Experimental results

Measurements on ZnO (P63mc, film, wurtzite, direct, as-grown chemical bath film, Tauc) yield an optical gap of 3.21 eV.
By experiment, one obtains for La0.8Ca0.2Cr0.9Co0.1O3 (direct, UV-vis absorption) an optical gap of 2.45 eV.
By experiment, one obtains for Ta2O5 (amorphous, film, Tauc-Lorentz fit, sputtered film, spectroscopic ellipsometry) an optical gap of 4.08 eV.
By experiment, one obtains for ZnO (table mostly from optical gaps) an optical gap of 3.2 eV.
Measurements on TiO2 (I41/amd, film, anatase, on quartz, annealed in air at 900 °C, optical transmission and reflection) yield an optical gap of 3.37 eV.
Measurements on WO3 (monoclinic, UV-visible reflectance) yield an optical gap of 2.7 eV.
Measurements on SnO2 (film, cassiterite, CVD film, optical transmission) yield an optical gap of 3.9 eV.
By experiment, one obtains for SiN1.5H0.73 (amorphous, film, hydrogenated PECVD film, 22.6 at.% H, Tauc plot, 298 K) an optical gap of 4.9 eV.
By experiment, one obtains for TiO2 (I41/amd, anatase, stated as direct gap) an optical gap of 3.2 eV.
Measurements on As2SeTe2 (amorphous, glass; edge at 15% transmission, 0.178 cm thick (absorption about 8 cm-1), optical transmission, 298 K) yield an optical gap of 0.83 eV.
By experiment, one obtains for Zr0.65Ti0.35O2 (amorphous, film, optical transmission) an optical gap of 4.3 eV.
Measurements on CF0.25 (fluorinated graphene, exfoliated few-layer sheets, diffuse reflectance spectroscopy) yield an optical gap of 1.8 eV.
Measurements on Ti3N4 yield an optical gap of 0.93 eV.
Measurements on AgBiO3 (diffuse reflectance) yield an optical gap of 0.87 eV.
Measurements on InGaZn4O7 (amorphous, film, nominal target composition, film Zn content differs, Tauc plot, 298 K) yield an optical gap of 2.85 eV.
By experiment, one obtains for Al2Te3 (powder, diffuse reflectance, 300 K) an optical gap of 2.5 eV.